- NiSeO4 (273 K): unit cell (experimental) a = 5.398 Å, b = 8.088 Å, c = 6.374 Å
- W2N (Fm-3m, NaCl type): unit cell (experimental) a = 4.128 Å